Reported measurements

compound, source, zone-centre TO phonon [cm⁻¹]
"Si (Fd-3m, diamond, 298 K)", experimental, 517